Measured properties

| composition | density [g/cm³], lab-measured |
|---|---|
| V3Ga2N (cubic, calculated from X-ray cell) | 7 |
| Ca3Ge(SO4)2(OH)6(H2O)3 (schaurteite, calculated from cell) | 2.6 |
| NH4NO3 (β, orthorhombic, 293 K) | 1.7 |
| Li2In2GeSe6 (monoclinic, X-ray density) | 4.6 |
| Re (hcp, 293 K) | 21 |
| Ba2Fe(CN)6(H2O)6 (monoclinic) | 2.7 |
| Mn2B (I4/mcm, CuAl2 type, X-ray density) | 7.2 |
| Hf (P63/mmc, hcp, 293 K) | 13 |
| GeS (amorphous) | 3.3 |
| Ru (hcp) | 12 |
| Pb5Bi18Se32 (monoclinic, calculated from X-ray cell) | 7.8 |
| U10Co51Si33 (P63/m, X-ray density) | 8.7 |